{"formula": "La (γ, bcc)", "source": "lab-measured", "melting point [°C]": 918}
{"formula": "MnTe2 (Pa-3, pyrite, incongruent (peritectic))", "source": "lab-measured", "melting point [°C]": 735}
{"formula": "Ca4Al2Fe2O10 (brownmillerite)", "source": "lab-measured", "melting point [°C]": 1415}
{"formula": "Pd4S", "source": "lab-measured", "melting point [°C]": 761}
{"formula": "Ge2Sb2Te5", "source": "lab-measured", "melting point [°C]": 632}
{"formula": "WC (hexagonal, approximate)", "source": "lab-measured", "melting point [°C]": 2785}
{"formula": "CsBr (Pm-3m, CsCl type)", "source": "lab-measured", "melting point [°C]": 636}
{"formula": "NbC (approximate)", "source": "lab-measured", "melting point [°C]": 3480}